Reported measurements

[measured] SmCrO3 (distorted perovskite, canted): magnetic order = antiferromagnetic
[measured] Mn (α-Mn, noncollinear): magnetic order = antiferromagnetic
[measured] Dy: magnetic order = ferromagnetic
[measured] Mn3NiN (Pm-3m, antiperovskite, triangular Γ5g structure below 160 K): magnetic order = antiferromagnetic
[measured] Fe2TiO4 (ulvöspinel, weak net moment): magnetic order = antiferromagnetic
[measured] NiO (NaCl structure): magnetic order = antiferromagnetic
[measured] MnI2 (spiral arrangement of Mn moments at 1.3 K): magnetic order = antiferromagnetic
[measured] NdV2Al20: magnetic order = ferromagnetic
[measured] Ca3CoMnO6 (up-up-down-down collinear chains): magnetic order = antiferromagnetic
[measured] URu2Si2 (small-moment order, possibly secondary to hidden order): magnetic order = antiferromagnetic
[measured] GdMo6S8 (Chevrel): magnetic order = antiferromagnetic
[measured] Pr0.5Sr0.5MnO3 (film, [011]-oriented LSAT substrate, zero field): magnetic order = antiferromagnetic